Values from experiment

[lab-measured] PbS (Fm-3m, rock salt, longitudinal, 77 K): hole mass = 0.11 m_e
[lab-measured] Pb0.25Sn0.75Te (Fm-3m, 6.5e+20 carriers per cm³, NaCl type, susceptibility mass, p-type, Drude fit, 77 K): hole mass = 0.316 m_e
[lab-measured] GaAs (F-43m, zincblende, conductivity, 300 K): hole mass = 0.57 m_e
[lab-measured] InSb (F-43m, zincblende, light holes, 20 K): hole mass = 0.016 m_e
[lab-measured] GaAs (4 K): hole mass = 0.082 m_e
[lab-measured] HgSe: hole mass = 0.78 m_e
[lab-measured] Si (4 K): hole mass = 0.59 m_e
[lab-measured] Bi2Te3 (six valleys, approximate, transverse, 298 K): hole mass = 0.045 m_e
[lab-measured] GaAs (F-43m, zincblende, along [100], heavy holes): hole mass = 0.34 m_e
[lab-measured] GaAs (F-43m, zincblende, averaged over directions, light holes): hole mass = 0.083 m_e
[lab-measured] Bi2Se3 (1e+19 carriers per cm³, density-of-states, p-type, approximate): hole mass = 0.25 m_e
[lab-measured] Si (Fd-3m, diamond, angular average, heavy holes): hole mass = 0.5 m_e
[lab-measured] Si (density-of-states, heavy, light and split-off bands combined): hole mass = 0.65 m_e
[lab-measured] Si (average of light-hole and heavy-hole masses): hole mass = 0.39 m_e
[lab-measured] GaAs (F-43m, zincblende, density-of-states): hole mass = 0.53 m_e
[lab-measured] GaAs (cubic, light holes): hole mass = 0.08 m_e
[lab-measured] GaAs (p-type, cyclotron mass, B along [110], heavy holes, 77 K): hole mass = 0.51 m_e
[lab-measured] Pb0.83Sn0.17Te (Fm-3m, NaCl structure, L-point valley, band-edge mass, transverse): hole mass = 0.014 m_e
[lab-measured] HgTe (F-43m, zincblende, 300 K): hole mass = 0.6 m_e
[lab-measured] In0.53Ga0.47As (F-43m, zincblende): hole mass = 0.45 m_e
[lab-measured] GaAs (F-43m, zincblende, light hole, along [100]): hole mass = 0.09 m_e
[lab-measured] GaAs (mean effective mass, 300 K): hole mass = 0.52 m_e
[lab-measured] LaVO3 (polycrystal, from transport data): hole mass = 17 m_e
[lab-measured] C (Fd-3m, diamond, density-of-states, 300 K): hole mass = 0.75 m_e
[lab-measured] GaSb (p-type, cyclotron mass, B along [111], light holes): hole mass = 0.046 m_e
[lab-measured] CuBr: hole mass = 1.4 m_e
[lab-measured] GaP (B parallel to [111], light holes): hole mass = 0.17 m_e
[lab-measured] Bi2Te3 (R-3m, trigonal, density-of-states): hole mass = 0.35 m_e
[lab-measured] InAs (single value): hole mass = 0.4 m_e
[lab-measured] ZnS (in the basal plane): hole mass = 0.49 m_e
[lab-measured] Ge (Fd-3m, diamond, along [111], light holes): hole mass = 0.04 m_e
[lab-measured] In0.53Ga0.47As (F-43m, zinc blende, light holes, 300 K): hole mass = 0.051 m_e